Experimental results

[experimental] Tb2Ge3Se9 (orthorhombic): density = 5.4 g/cm³
[experimental] PbCuAsS3 (seligmannite): density = 5.4 g/cm³
[experimental] Li2CO3 (C2/c, zabuyelite, calculated from unit cell): density = 2.1 g/cm³
[experimental] AlO(OH) (diaspore, printed as relative density): density = 3.4 g/cm³
[experimental] Th2S3: density = 7.9 g/cm³
[experimental] KAlSi3O8 (microcline, triclinic, 298 K): density = 2.6 g/cm³
[experimental] AlSb (zinc blende): density = 4.2 g/cm³
[experimental] Ag1.55Cu0.45S (I, cubic, 573 K): density = 6.6 g/cm³
[experimental] N2 (solid, corrected to 0 K, 0 K): density = 1 g/cm³
[experimental] MoF5 (monoclinic): density = 3.4 g/cm³
[experimental] LiCaAlF6 (P-31c, lightly Cr-doped): density = 3 g/cm³
[experimental] FeS2 (Pnnm, marcasite, 300 K): density = 4.9 g/cm³